Reported measurements

- UO3 (orthorhombic, theoretical (fully dense)): density (lab-measured) 8.3 g/cm³
- Se (lower of two allotrope values, 293 K): density (lab-measured) 4.5 g/cm³
- LaSCl (Pbca, powder, orthorhombic, α-CeSI type, X-ray density): density (lab-measured) 4.2 g/cm³
- NaI(H2O)2: density (lab-measured) 2.4 g/cm³
- Ag7AsS6 (C2221, billingsleyite): density (lab-measured) 5.9 g/cm³
- SiO2 (amorphous, film): density (lab-measured) 2.1 g/cm³
- NH4Al(SO4)2(H2O)12 (alum): density (lab-measured) 1.6 g/cm³
- AlSb (F-43m, zincblende, 300 K): density (lab-measured) 4.3 g/cm³
- Ni2P (hexagonal): density (lab-measured) 7.2 g/cm³
- SiC (whiskers, typical manufacturer value): density (lab-measured) 3.2 g/cm³
- Cu2(OH)3Cl (R-3, paratacamite): density (lab-measured) 3.7 g/cm³
- SbI3 (trigonal, 297 K): density (lab-measured) 4.8 g/cm³
- Mg3(PO4)2(H2O)8 (monoclinic, 298 K): density (lab-measured) 2.2 g/cm³
- KCl: density (lab-measured) 2 g/cm³
- Li2O: density (lab-measured) 2 g/cm³
- AlWO4 (C2/m): density (lab-measured) 7.7 g/cm³
- Na8Al6Si6O24(SO4)(H2O) (nosean, specific gravity of mineral): density (lab-measured) 2.3 g/cm³
- BiBrO (288 K): density (lab-measured) 8.1 g/cm³
- HgTe (coloradoite): density (lab-measured) 8 g/cm³
- Ba2SiO4 (Pnma, Eu2+-activated phosphor): density (lab-measured) 5.5 g/cm³
- Ce2Pb(SiS4)2 (from X-ray cell): density (lab-measured) 4.2 g/cm³
- FeS2 (Pa-3, pyrite): density (lab-measured) 5 g/cm³
- FeTiO3 (R-3, ilmenite, given as relative density): density (lab-measured) 4.8 g/cm³
- Ca (printed as specific gravity): density (lab-measured) 1.6 g/cm³